Laboratory data

## Pu (P21/m, α, experimental density, 298 K)
Experimental results
density: 19.737 g/cm³

## Mn3Al2Si3O12 (Ia-3d, spessartine garnet, natural gem)
Experimental results
density: 4.16 g/cm³

## Ga2S3
Experimental results
density: 3.7 g/cm³

## Tb2SnS5 (orthorhombic, from X-ray cell)
Experimental results
density: 6.002 g/cm³

## Ca2Mg5Si8O22(OH)2 (tremolite, mineral, given as specific gravity)
Experimental results
density: 3 g/cm³

## Tb2O3 (cubic, 298 K)
Experimental results
density: 7.91 g/cm³

## Fe3O4 (293 K)
Experimental results
density: 5.2 g/cm³

## Ba(Pr0.5Pa0.5)O3 (perovskite-type)
Experimental results
density: 7.085 g/cm³

## Au
Experimental results
density: 19.5 g/cm³

## Fe2SiO4 (fayalite)
Experimental results
density: 4.28 g/cm³

## BaAl2Si2O8 (celsian)
Experimental results
density: 3.37 g/cm³

## Cu0.58Ni0.42
Experimental results
density: 8.9 g/cm³

## ZnGa2S4 (defect chalcopyrite, structure assignment uncertain)
Experimental results
density: 3.8 g/cm³

## Ca2SnAl2Si6O16(OH)6 (P21/c, eakerite, X-ray density from cell)
Experimental results
density: 2.931 g/cm³

## RbI (273 K)
Experimental results
density: 3.56 g/cm³

## SnS (Pnma, herzenbergite, calculated from cell)
Experimental results
density: 5.197 g/cm³

## HgS (P3121, cinnabar)
Experimental results
density: 8.18 g/cm³

## CsI (Na-doped, specific gravity)
Experimental results
density: 4.51 g/cm³

## BaPuO3 (perovskite type)
Experimental results
density: 8.385 g/cm³

## As (yellow (gamma), cubic)
Experimental results
density: 2.026 g/cm³

## Li3PO4(H2O) (288 K)
Experimental results
density: 2.4 g/cm³

## SiO2 (amorphous, film, deposited film densified at 600-1000 C)
Experimental results
density: 2.2 g/cm³

## KNO3 (rhombic)
Experimental results
density: 2.11 g/cm³

## NaCl (Fm-3m, halite, specific gravity of mineral)
Experimental results
density: 2.2 g/cm³